Reported measurements

compound & method & cohesive energy [kJ/mol] \\
\hline
K (atomisation enthalpy at 298 K, from standard state, 298 K) & experiment & 90 \\
Ti (standard enthalpy of atomization) & experiment & 471 \\
Xe (fcc, 0 K) & experiment & 16 \\
Tc (0 K) & experiment & 688 \\